Experimental results

In the laboratory, SrMn0.5Nb0.5O3 (in air, oxygen content 3-δ, 923 to 1223 K) shows a linear thermal expansion coefficient of 12.2 10⁻⁶/K.

In the laboratory, Be12Nb (provisional smoothed values, 10% uncertainty, 1700 K) shows a linear thermal expansion coefficient of 22.1 10⁻⁶/K.

According to lab measurements, Si3N4 (ceramic, hot pressed) has a linear thermal expansion coefficient of 3 10⁻⁶/K.

According to lab measurements, Lu2W3O12 (Pbcn, orthorhombic, average linear, 400 to 923 K) has a linear thermal expansion coefficient of -6.8 10⁻⁶/K.

According to lab measurements, HfB2 (along a, 1100 to 1800 K) has a linear thermal expansion coefficient of 6.64 10⁻⁶/K.

In the laboratory, Au (273 to 1173 K) shows a linear thermal expansion coefficient of 16.556 10⁻⁶/K.

In the laboratory, Al2(MoO4)3 (orthorhombic Sc2(WO4)3 type, along c, 523 to 923 K) shows a linear thermal expansion coefficient of 0.57 10⁻⁶/K.

According to lab measurements, NaAl11O17 (P63/mmc, beta alumina, along a, 293 to 1178 K) has a linear thermal expansion coefficient of 8 10⁻⁶/K.

In the laboratory, ZrSiO4 (I41/amd, zircon, 293 to 1273 K) shows a linear thermal expansion coefficient of 4.2 10⁻⁶/K.

According to lab measurements, Mg (P63/mmc, polycrystal, hcp, 293 to 373 K) has a linear thermal expansion coefficient of 26.86 10⁻⁶/K.

According to lab measurements, (La0.8Sr0.2)0.95Fe0.8Cu0.2O3 (ceramic, apparent average in air, oxygen-nonstoichiometric, 293 to 1273 K) has a linear thermal expansion coefficient of 10.65 10⁻⁶/K.

According to lab measurements, Al2O3 (ceramic, commercial substrate, density 3.8 g/cm3, 298 to 673 K) has a linear thermal expansion coefficient of 7.3 10⁻⁶/K.

In the laboratory, ZrW2O8 (396 to 437 K) shows a linear thermal expansion coefficient of -16.6 10⁻⁶/K.

In the laboratory, PuS (Fm-3m, NaCl type) shows a linear thermal expansion coefficient of 18.5 10⁻⁶/K.

In the laboratory, CaWO4 (I41/a, scheelite, along a) shows a linear thermal expansion coefficient of 11.2 10⁻⁶/K.

According to lab measurements, Al2O3 (ceramic, 99.5% purity, 298 to 673 K) has a linear thermal expansion coefficient of 7.6 10⁻⁶/K.

According to lab measurements, GaSb (20 K) has a linear thermal expansion coefficient of -0.29 10⁻⁶/K.

In the laboratory, CsI (Na-doped) shows a linear thermal expansion coefficient of 54 10⁻⁶/K.

In the laboratory, Si3N4 (ceramic, dense ceramic, bulk density 3.31 g/cm3) shows a linear thermal expansion coefficient of 3 10⁻⁶/K.

In the laboratory, Na (293 K) shows a linear thermal expansion coefficient of 75 10⁻⁶/K.

According to lab measurements, ZrN (ceramic) has a linear thermal expansion coefficient of 7 10⁻⁶/K.

According to lab measurements, InAs (300 K) has a linear thermal expansion coefficient of 4.41 10⁻⁶/K.

In the laboratory, Co (4 K) shows a linear thermal expansion coefficient of 0.011 10⁻⁶/K.

According to lab measurements, Zn (in the basal plane, 130 K) has a linear thermal expansion coefficient of 6.8 10⁻⁶/K.

According to lab measurements, Cu (polycrystal, annealed, 99.95% electrolytic tough pitch, 293 K) has a linear thermal expansion coefficient of 16.8 10⁻⁶/K.

According to lab measurements, Sr0.97Ti0.20Fe0.80O3 (oxygen-deficient (3-delta), approximate temperature range, 773 to 1073 K) has a linear thermal expansion coefficient of 27 10⁻⁶/K.

In the laboratory, C (pyrolytic carbon, pyrolytic carbon, high-temperature CVD, in the basal plane, 773 K) shows a linear thermal expansion coefficient of 1 10⁻⁶/K.

In the laboratory, Se shows a linear thermal expansion coefficient of 37.9 10⁻⁶/K.

According to lab measurements, CaB6 (Pm-3m, CaB6 type) has a linear thermal expansion coefficient of 6.5 10⁻⁶/K.

In the laboratory, LiFePO4 (powder, along a, 300 to 773 K) shows a linear thermal expansion coefficient of 12.2 10⁻⁶/K.

In the laboratory, Al2O3 (R-3c, corundum, along c, 313 K) shows a linear thermal expansion coefficient of 6.2 10⁻⁶/K.

In the laboratory, BN (ceramic, hexagonal, hot-pressed, 97% BN, parallel to molding pressure, 297 to 973 K) shows a linear thermal expansion coefficient of 8.05 10⁻⁶/K.